{"formula": "NbS2 (for Nb)", "source": "measured", "effective paramagnetic moment [μB]": 0.98}
{"formula": "CoTiO3 (for Co, along c)", "source": "measured", "effective paramagnetic moment [μB]": 5.62}
{"formula": "CrF3 (for Cr, 90 to 300 K)", "source": "measured", "effective paramagnetic moment [μB]": 4.07}
{"formula": "Rh(NH3)6Cl3 (singlet ground state, no unpaired spins, for Rh, 300 K)", "source": "measured", "effective paramagnetic moment [μB]": 0.35}
{"formula": "MnF3 (Curie-Weiss fit 90 to 290 K, for Mn)", "source": "measured", "effective paramagnetic moment [μB]": 4.91}
{"formula": "CeInPt4 (cubic, Curie-Weiss fit 100-300 K, for Ce, 100 to 300 K)", "source": "measured", "effective paramagnetic moment [μB]": 2.54}
{"formula": "FeF2 (tetragonal, for Fe)", "source": "measured", "effective paramagnetic moment [μB]": 5.56}
{"formula": "V4O7 (metallic phase above 250 K, for V)", "source": "measured", "effective paramagnetic moment [μB]": 2.14}